Forbidden gap
- Hg5Tl7: 0 eV
- Tl3Y: 0 eV